{"formula": "Ba0.85Ca0.15Zr0.1Ti0.9O3 (film, tetragonal, at 1 kHz, maximum near zero bias, epitaxial film on SrTiO3, along [111], 298 K)", "source": "experimental", "static permittivity": 459}
{"formula": "SiO2 (amorphous, fused quartz, at 10 GHz, 773 K)", "source": "experimental", "static permittivity": 3.8}
{"formula": "ZnO (hexagonal, along c)", "source": "experimental", "static permittivity": 8.9}
{"formula": "PbTiO3 (film, epitaxial sputtered film on c-sapphire, 298 K)", "source": "experimental", "static permittivity": 60}
{"formula": "Ba6Ti2Nb8O30 (approximate value, along c, 298 K)", "source": "experimental", "static permittivity": 220}
{"formula": "Zn1.55Ti0.092Zr0.458Fe0.9O4 (β)", "source": "experimental", "static permittivity": 36}
{"formula": "SiO2 (quartz, at 1.8 GHz)", "source": "experimental", "static permittivity": 4.5}
{"formula": "Al2O3 (ceramic, at 2 GHz)", "source": "experimental", "static permittivity": 9}
{"formula": "BaTiO3 (ceramic, approximate value, undoped, 298 K)", "source": "experimental", "static permittivity": 1400}
{"formula": "PbTiO3 (298 K)", "source": "experimental", "static permittivity": 190}
{"formula": "Ba3MgTa2O9 (ceramic, microwave frequency, nearly bulk density)", "source": "experimental", "static permittivity": 25}
{"formula": "LiNbO3 (clamped, congruent, 2.5 mol% ZrO2, along a, 298 K)", "source": "experimental", "static permittivity": 59}
{"formula": "Pb0.5Ca0.5ZrO3 (ceramic, at 3.7 GHz)", "source": "experimental", "static permittivity": 74}
{"formula": "PbZr0.55Ti0.45O3 (film, approximate maximum, sputtered 600-900 nm film on MgO)", "source": "experimental", "static permittivity": 500}
{"formula": "CaCO3 (aragonite, at 75 cm wavelength, along c)", "source": "experimental", "static permittivity": 6.5}
{"formula": "NH4IO3 (at 1 kHz, 299 K)", "source": "experimental", "static permittivity": 30}
{"formula": "Pr0.1Gd0.9TiNbO6 (ceramic, at microwave frequency)", "source": "experimental", "static permittivity": 21}
{"formula": "TbFeO3 (orthoferrite, at 322 GHz, along c, 300 K)", "source": "experimental", "static permittivity": 26}
{"formula": "MgO (from infrared oscillator fit, 950 K)", "source": "experimental", "static permittivity": 10}
{"formula": "GaAs (microwave frequencies)", "source": "experimental", "static permittivity": 13}
{"formula": "FeCO3 (siderite, at 75 cm wavelength, in the basal plane)", "source": "experimental", "static permittivity": 7.9}
{"formula": "(PbMg0.3333Nb0.6667O3)0.67(PbTiO3)0.33 (poled, clamped (constant strain), along c)", "source": "experimental", "static permittivity": 679}
{"formula": "SiO2 (amorphous, fused silica, 298 K)", "source": "experimental", "static permittivity": 3.5}
{"formula": "Pb0.94Sr0.06Ni0.01W0.01Mn0.0233Nb0.0467Zr0.4641Ti0.4459O3 (ceramic, poled, free (constant stress), along poling axis, with 0.5 wt% PbO, 0.3 wt% Fe2O3 and 0.25 wt% CeO2 added)", "source": "experimental", "static permittivity": 1680}
{"formula": "CdS (free (constant stress), along c)", "source": "experimental", "static permittivity": 10}
{"formula": "CaLa3.5Nd0.5Ti4O15 (ceramic, at microwave frequencies)", "source": "experimental", "static permittivity": 43}
{"formula": "K0.45Na0.55NbO3 (ceramic, orthorhombic perovskite, at 1 kHz, with 0.5 mol% K4CuNb8O23 added, approximate, 298 K)", "source": "experimental", "static permittivity": 330}
{"formula": "Lu2O3 (film, ALD film, amorphous to partly crystallised bixbyite)", "source": "experimental", "static permittivity": 11}
{"formula": "Pb(Ti0.48Zr0.52)O3 (ceramic, poled, clamped (constant strain), in the basal plane)", "source": "experimental", "static permittivity": 612}
{"formula": "CaCO3 (aragonite, at 400 MHz, along c)", "source": "experimental", "static permittivity": 6.6}
{"formula": "TbTiNbO6 (Pbcn, ceramic, euxenite, at microwave frequency)", "source": "experimental", "static permittivity": 21}
{"formula": "BeO (ceramic, at 8.5 GHz, 393 K)", "source": "experimental", "static permittivity": 6.6}